## SrB6 (298 K)
Lab-measured results
formation enthalpy: -50.4 kcal/mol

## Tb2(CO3)3 (298 K)
Lab-measured results
formation enthalpy: -795.7 kcal/mol

## AgF (298 K)
Lab-measured results
formation enthalpy: -49.2 kcal/mol

## MnTe2 (298 K)
Lab-measured results
formation enthalpy: -30 kcal/mol